Reported measurements

[experimental] ZrO2 (effective thermionic work function at T, 2000 K): work function = 3.9 eV
[experimental] Hf (polycrystal, preferred literature value): work function = 3.65 eV
[experimental] Rb: work function = 2.19 eV
[experimental] Fe (α): work function = 4.48 eV
[experimental] ThO2 (Richardson work function): work function = 2.54 eV
[experimental] Fe: work function = 4.63 eV
[experimental] Rh ((111) face): work function = 5.46 eV
[experimental] Ag: work function = 4.05 eV
[experimental] Zr (polycrystal): work function = 4.21 eV
[experimental] Nb (approximate, surface state affects value): work function = 3.99 eV
[experimental] Si ((113) face, clean reconstructed surface): work function = 4.8 eV
[experimental] Gd2O3 (film, coating on metal, extrapolated to 0 K from linear high-temperature fit): work function = 2.1 eV